According to lab measurements, CaSi (orthorhombic, TaB type) has a unit cell of a = 3.91 Å, b = 4.59 Å, c = 10.79 Å. According to lab measurements, Zr3Al2 (P42/mnm, tetragonal) has a unit cell of a = 7.64 Å, c = 7.01 Å. In the laboratory, FeZn13 (ζ, monoclinic) shows a unit cell of a = 13.42 Å, b = 7.61 Å, c = 5.06 Å. According to lab measurements, HoI3 (R-3) has a unit cell of a = 7.44 Å, c = 20.7 Å. According to lab measurements, Fe2C (h.c.p., metastable) has a unit cell of a = 2.75 Å, c = 4.35 Å. According to lab measurements, S (β) has a unit cell of a = 10.93 Å, b = 10.88 Å, c = 10.79 Å. In the laboratory, Al2MgLi (T (cubic)) shows a unit cell of a = 20.2 Å. In the laboratory, NdB6 (Pm-3m, CaB6 type (D21)) shows a unit cell of a = 4.11 Å. According to lab measurements, LuH0.20 (775 K) has a unit cell of a = 3.54 Å, c = 5.64 Å. In the laboratory, EuI2 (EuI2 type (monoclinic)) shows a unit cell of a = 7.62 Å, b = 8.23 Å, c = 7.88 Å. In the laboratory, Ca6Si6O17(OH)2 (xonotlite, monoclinic) shows a unit cell of a = 17.03 Å, b = 7.36 Å, c = 7.01 Å. In the laboratory, NiNb3S6 (P6322, powder, ordered 2s-NbS2 superstructure) shows a unit cell of a = 5.76 Å, c = 11.9 Å. According to lab measurements, AlAsO4 (orthorhombic, precipitate crystallized by heating to about 850 C, unstable) has a unit cell of a = 10.9 Å, b = 8.96 Å, c = 8.22 Å. In the laboratory, As4S3 (α, dimorphite-I) shows a unit cell of a = 9.07 Å, b = 8.01 Å, c = 10.3 Å. According to lab measurements, Sm3Ba5Cu8O18 has a unit cell of a = 3.9 Å, b = 3.85 Å. According to lab measurements, Fe2SiO4 (Fd-3m, spinel, 965 K) has a unit cell of a = 8.34 Å.